[experimental] Co0.04Fe2.96O4 (powder): saturation magnetisation = 0.522 T
[experimental] Fe0.2Ni0.8 (fcc, 300 K): saturation magnetisation = 1.04 T
[experimental] Mn0.4Mg0.6Fe2O4 (ceramic, sintered, density 4.43 g/cm3): saturation magnetisation = 0.29 T
[experimental] CuFe2O4 (Fd-3m, spinel, 0 K): saturation magnetisation = 0.2 T
[experimental] Ba2Zn1.5Fe12.5O22 (Y-type hexagonal ferrite, 293 K): saturation magnetisation = 0.24 T
[experimental] Y3Al0.8Fe4.2O12 (garnet, 77 K): saturation magnetisation = 0.0866 T
[experimental] Y3Fe4.5Cr0.5O12 (Ia-3d, polycrystal, garnet): saturation magnetisation = 0.18 T
[experimental] Fe80B20 (amorphous, film): saturation magnetisation = 1.5 T
[experimental] BaZnNi0.5Fe16.5O27 (P63/mmc, polycrystal, W, crystal-oriented sample, 293 K): saturation magnetisation = 0.44 T
[experimental] NdFeO3 (orthoferrite (perovskite), weak net moment of canted antiferromagnet, 298 K): saturation magnetisation = 0.00616 T
[experimental] Sr0.806La0.236Fe11.902O19 (P63/mmc, ceramic, M-type, sintered magnet, density 5.04 g/cm3): saturation magnetisation = 0.435 T
[experimental] Ni0.771Fe0.229 (78 wt% Ni, saturation induction): saturation magnetisation = 1.05 T
[experimental] YCo5 (P6/mmm, CaCu5 type, along c, 300 K): saturation magnetisation = 1.12 T
[experimental] Ni0.776Fe0.224 (78.5 wt% Ni, quenched from 600 C): saturation magnetisation = 1.08 T
[experimental] Fe3O4 (magnetite): saturation magnetisation = 0.591 T
[experimental] Co2FeAl (bulk): saturation magnetisation = 1.23 T